Laboratory data

Measurements on Fe6W6C (η-carbide type) yield a Curie-Weiss temperature of 28 K.

By experiment, one obtains for Nd(NO3)3 (83 to 373 K) a Curie-Weiss temperature of -49 K.

Measurements on Nd (dhcp) yield a Curie-Weiss temperature of -15 K.

Measurements on EuSe (undoped) yield a Curie-Weiss temperature of 9 K.

Measurements on TmSe0.6Te0.4 yield a Curie-Weiss temperature of -2 K.

By experiment, one obtains for Fe2O3 (α) a Curie-Weiss temperature of -2940 K.

By experiment, one obtains for Sr2MnWO6 (P21/c, double perovskite) a Curie-Weiss temperature of -71 K.

Measurements on TbPd3S4 (Pm-3n, NaPt3O4 type) yield a Curie-Weiss temperature of -9 K.

By experiment, one obtains for ZnMnCrO4 (spinel) a Curie-Weiss temperature of -278 K.

Measurements on K2FeF5 (powder, Curie-Weiss fit above 200 K) yield a Curie-Weiss temperature of -125 K.

By experiment, one obtains for YbCu2Si2 (along c) a Curie-Weiss temperature of -42 K.

By experiment, one obtains for PrCu2Si2 a Curie-Weiss temperature of -2 K.